Laboratory data

## Pt (film, at 58.4 nm, opaque film)
Measured results
reflectance: 19.3 %

## Bi (at 546 nm, native bismuth)
Measured results
reflectance: 66.7 %

## PbS (Fm-3m, at 624 nm, galena)
Measured results
reflectance: 42 %

## Au (film, at 650 nm, fresh vacuum-deposited surface)
Measured results
reflectance: 95.5 %